composition, source, Curie temperature [K]
SmCo1.4Cu3.6, lab-measured, 220
DyNi4B, lab-measured, 15
Dy2Co7B3, lab-measured, 340
"Pd0.99Fe0.01 (Fm-3m, fcc)", lab-measured, 39
"MnPt3 (Pm-3m, L1_2 (Cu3Au type), ordered state, approximate)", lab-measured, 370
Fe3Pt, lab-measured, 425
Y3Fe62B14, lab-measured, 521
GdNi, lab-measured, 76
DyCo3B2, lab-measured, 27
"Ni0.4Mg0.6Fe2O4 (Fd-3m, ceramic, spinel, quenched from 1570 K)", lab-measured, 720
"YFe11Ti (I4/mmm, ThMn12 type)", lab-measured, 524
La0.925Sr0.075Cu0.925Mn0.075SO, lab-measured, 200
"SrRuO3 (film, epitaxial film, approximate)", lab-measured, 150
TbCo2B2C, lab-measured, 6.6
La0.825Sr0.175MnO3, lab-measured, 285
"EuFe2(As0.65P0.35)2 (Eu sublattice ordering, approximate)", lab-measured, 27
Mn3O4 (hausmannite), lab-measured, 43
"NpSb2 (Cmce, LaSb2 type)", lab-measured, 45
YbTiO3 (ferrimagnetic), lab-measured, 39
Gd5Ge2Si1.2Sn0.8, lab-measured, 172.7
U3Ge4, lab-measured, 94
Ni0.50Zn0.475Co0.04Fe1.985O4 (ceramic), lab-measured, 555
"Sr2FeMoO6 (ordered double perovskite, approximate)", lab-measured, 415
"CaFe12O19 (P63/mmc, magnetoplumbite, stabilized with some La2O3)", lab-measured, 718